- AlP (F-43m, zincblende, indirect): band gap (lab-measured) 2.4 eV
- P (monolayer, phosphorene): band gap (lab-measured) 2.05 eV
- Pb5Sb4S11 (synthetic): band gap (lab-measured) 1.43 eV
- ZnTe (F-43m, sphalerite, at Γ): band gap (lab-measured) 2.25 eV
- Ba2Bi3Nb2O11Br (Sillén-Aurivillius perovskite (n = 2)): band gap (lab-measured) 2.6 eV
- Ag2SnTe3 (electrical): band gap (lab-measured) 0.08 eV
- Ag2Se: band gap (lab-measured) 0.2 eV
- CuInSe2 (direct, low temperature): band gap (lab-measured) 1.05 eV
- GeS (orthorhombic distorted rocksalt): band gap (lab-measured) 1.7 eV
- Cs2AgSb0.75Bi0.25Br6 (film): band gap (lab-measured) 1.97 eV
- BaB2O4 (β): band gap (lab-measured) 6.2 eV
- La4Ge3Se2S10 (rhombohedral): band gap (lab-measured) 2.4 eV
- Tl4SiS4: band gap (lab-measured) 2.2 eV
- Ga2O3 (R-3c, α (corundum)): band gap (lab-measured) 5.3 eV
- Cd0.9Zn0.1Te (298 K): band gap (lab-measured) 1.53 eV
- BaTiO3 (tetragonal perovskite, approximate value): band gap (lab-measured) 3.2 eV
- PbSe (Fm-3m, NaCl type, gap at L): band gap (lab-measured) 0.26 eV
- GaAs (E0 gap): band gap (lab-measured) 1.43 eV
- Ga0.51In0.49P (direct, 300 K): band gap (lab-measured) 1.85 eV
- AgInSe2 (approximate): band gap (lab-measured) 1.23 eV
- GaSb (cubic, 293 K): band gap (lab-measured) 0.73 eV
- HgI2 (red, from band-edge phonon-assisted emission series, photoluminescence, 4.2 K): band gap (lab-measured) 2.37 eV
- ZnSe (F-43m, zincblende, direct, 0 K): band gap (lab-measured) 2.83 eV
- Hg2GeSe4 (low-temperature tetragonal): band gap (lab-measured) 1.17 eV
- Al0.7In0.3N (film, sputtered and annealed, Tb-doped): band gap (lab-measured) 4.1 eV
- GaAs (1.2e+18 carriers per cm³, p-type, heavily doped, direct, 297 K): band gap (lab-measured) 1.41 eV
- NaTaO3 (perovskite, La-doped): band gap (lab-measured) 4.1 eV
- KTaO3 (perovskite): band gap (lab-measured) 3.5 eV
- LiNdTa2O7 (powder): band gap (lab-measured) 4.49 eV
- BP: band gap (lab-measured) 2.1 eV
- CrSBr (approximate): band gap (lab-measured) 1.5 eV
- ZnTe (zincblende, 300 K): band gap (lab-measured) 2.15 eV